Measured properties

Experiment gives Li2SO4 (face-centered cubic) a melting point of 860 °C.

Experiment gives BaTiO3 (hexagonal, congruent) a melting point of 1640 °C.

Experiment gives UN (fcc) a melting point of 2800 °C.

Experiment gives TaB2 a melting point of 3040 °C.

Experiment gives Re (approximate, rounded value) a melting point of 3200 °C.

Experiments find that VSi2 has a melting point of 1700 °C.

Experiments find that ErCl3 (C2/m, AlCl3 type) has a melting point of 776 °C.

Experiment gives PH3 a melting point of -132 °C.

Experiment gives B4C (rhombohedral) a melting point of 2400 °C.

Experiment gives Ag2CdSiS4 (incongruent) a melting point of 745 °C.

Experiment gives Na2WO4 a melting point of 705 °C.

Experiment gives Ca2Sn (Pnma, PbCl2 type) a melting point of 1120 °C.